Reported measurements

Measurements on ZrSiO4 (I41/amd, zircon, 298 K) yield a thermal conductivity of 5.1 W/(m K).
By experiment, one obtains for Be (fiber, 298 K) a thermal conductivity of 150 W/(m K).
Measurements on Au (373 K) yield a thermal conductivity of 312.5 W/(m K).
Measurements on U (Im-3m, γ, 1054 K) yield a thermal conductivity of 50.5 W/(m K).
By experiment, one obtains for Al2O3 (along c, 473 K) a thermal conductivity of 17.5 W/(m K).
By experiment, one obtains for Mg2Sn (polycrystal, lattice part, Sb-doped n-type, 298 K) a thermal conductivity of 4.96 W/(m K).
By experiment, one obtains for CaSO4(H2O)2 (gypsum, 293 K) a thermal conductivity of 1.26 W/(m K).
Measurements on NaCl (rock-salt, 83 K) yield a thermal conductivity of 26.6 W/(m K).
Measurements on Cu6Ge2SnSe9 (solid solution, as synthesised, not annealed) yield a thermal conductivity of 2.97 W/(m K).
By experiment, one obtains for Li (374 K) a thermal conductivity of 75.3 W/(m K).
Measurements on SiC (ceramic, α, sintered, 473 K) yield a thermal conductivity of 102.6 W/(m K).
Measurements on Bi2Te3 (polycrystal, lattice part, approximate, n-type, nanograined, spark plasma sintered) yield a thermal conductivity of 0.2 W/(m K).
By experiment, one obtains for W (76 K) a thermal conductivity of 260 W/(m K).
Measurements on Pt (77 K) yield a thermal conductivity of 87 W/(m K).
Measurements on Cu (273 K) yield a thermal conductivity of 405 W/(m K).
Measurements on In (300 K) yield a thermal conductivity of 81.6 W/(m K).
Measurements on SiC (sublimed, 3.186 g/cm3, 1273 K) yield a thermal conductivity of 57 W/(m K).
By experiment, one obtains for Gd3Sc2Ga3O12 (Ia-3d, garnet) a thermal conductivity of 6 W/(m K).
Measurements on ZrC (461 K) yield a thermal conductivity of 27.2 W/(m K).
Measurements on Hf (P63/mmc, hcp, 773 K) yield a thermal conductivity of 20.5 W/(m K).
Measurements on FeSi2.43 (along [110], 300 K) yield a thermal conductivity of 9.71 W/(m K).
By experiment, one obtains for C (graphite, pyrolytic, along c, 1000 K) a thermal conductivity of 1.59 W/(m K).
Measurements on Sn (373 K) yield a thermal conductivity of 59 W/(m K).
Measurements on ThO2 (sample density 9110 kg/m3, 300 K) yield a thermal conductivity of 13 W/(m K).
Measurements on SiO2 (amorphous, fused silica, 350 K) yield a thermal conductivity of 1.4 W/(m K).
By experiment, one obtains for W2C a thermal conductivity of 29.3 W/(m K).
Measurements on CaO (ceramic, 773 K) yield a thermal conductivity of 8.1 W/(m K).
By experiment, one obtains for ZrB2 (300 K) a thermal conductivity of 57.9 W/(m K).
Measurements on Si (293 K) yield a thermal conductivity of 130 W/(m K).
Measurements on SiO2 (amorphous, film, 293 K) yield a thermal conductivity of 1.1 W/(m K).
By experiment, one obtains for Ni0.78Cr0.22 (673 K) a thermal conductivity of 18.957 W/(m K).
Measurements on Pd (500 K) yield a thermal conductivity of 75 W/(m K).